[experimental] K2CuCl4(H2O)2 (at 431 nm, along c): refractive index = 1.6368
[experimental] MgSiF6(H2O)6 (at 589 nm, trigonal, anisotropic crystal): refractive index = 1.3439